Experiment gives Ga (Cmce, α, calculated from lattice constants, 298 K) a density of 5.91 g/cm³.
Experiment gives N2 (solid, solid at melting point) a density of 0.9426 g/cm³.
Experiments find that K2Mg(CO3)2(H2O)4 (baylissite) has a density of 2.01 g/cm³.
Experiments find that (NH4)4P4O12 (Cmce, ammonium tetrametaphosphate, directly measured density) has a density of 1.79 g/cm³.
Experiment gives N2 (cubic, 4.35 K) a density of 1.035 g/cm³.
Experiment gives Dy (Cmcm, α′ orthorhombic (α′Dy type), 86 K) a density of 8.551 g/cm³.
Experiments find that Pt0.9675Ni0.0325 has a density of 21.1 g/cm³.
Experiments find that Cu5FeS4 (Fd-3m, bornite) has a density of 5.1 g/cm³.
Experiments find that Ca6Si2(OH)12(CO3)2(SO4)2(H2O)24 (P63, thaumasite, X-ray density) has a density of 1.88 g/cm³.
Experiment gives CaCO3 (R-3c, calcite, specific gravity) a density of 2.72 g/cm³.
Experiments find that NaClO4 (orthorhombic) has a density of 2.52 g/cm³.
Experiments find that U2N2Te (I4/mmm, (Na0.25Bi0.75)2O2Cl type) has a density of 10.64 g/cm³.